## ZnSO4(H2O)6 (298 K)
Experimental results
standard entropy: 364 J/(mol K)

## Na2O2 (298 K)
Experimental results
standard entropy: 94.98 J/(mol K)

## Na2O (α, cubic, 298 K)
Experimental results
standard entropy: 75 J/(mol K)

## Cd(OH)2 (hexagonal, 298 K)
Experimental results
standard entropy: 96.2 J/(mol K)

## SiC (α, 298 K)
Experimental results
standard entropy: 16.45 J/(mol K)

## Mg (P63/mmc, hcp, 298.15 K)
Experimental results
standard entropy: 32.671 J/(mol K)

## NaHSO4 (P-1, triclinic, 298 K)
Experimental results
standard entropy: 113 J/(mol K)

## Al2O3(H2O)3 (gibbsite, 298 K)
Experimental results
standard entropy: 140.21 J/(mol K)

## Mg(OH)2 (P-3m1, brucite, 298 K)
Experimental results
standard entropy: 63.2 J/(mol K)

## BeAl2O4 (298 K)
Experimental results
standard entropy: 66.3 J/(mol K)

## BaAl2Si2O8 (298 K)
Experimental results
standard entropy: 236.8 J/(mol K)

## P (white, 298.15 K)
Experimental results
standard entropy: 41.1 J/(mol K)